Mn2GeTe4 (orthorhombic) | lab-measured | unit cell a = 13.941 Å
CaThO3 (perovskite) | lab-measured | unit cell a = 4.37 Å
MnTe0.49Se0.51 (Fm-3m, NaCl type) | lab-measured | unit cell a = 5.671 Å
DyB5O9 (I41/acd, α) | lab-measured | unit cell a = 8.203 Å, c = 33.517 Å
LiCa2Ta3O10 (I4/mmm, Dion-Jacobson) | lab-measured | unit cell a = 3.852 Å, c = 28.339 Å
ZnLiPO4 (α) | lab-measured | unit cell a = 17.25 Å, b = 9.767 Å, c = 17.106 Å
YbMnO3 (hexagonal) | lab-measured | unit cell a = 6.062 Å, c = 11.36 Å
HoB2 (AlB2 type) | lab-measured | unit cell a = 3.281 Å, c = 3.813 Å
MgCO3 (R-3c, magnesite) | lab-measured | unit cell a = 4.633 Å, c = 15.013 Å
NaYF4 (P-6, hexagonal) | lab-measured | unit cell a = 5.969 Å, c = 3.525 Å
Ca1.097Al21.94O34 (β-Al2O3) | lab-measured | unit cell a = 5.59 Å, c = 22.455 Å
HgBa2Ca0.86Sr0.14Cu2O6.11 (P4/mmm, Hg-1212, Hg site 91% occupied) | lab-measured | unit cell a = 3.858 Å, c = 12.665 Å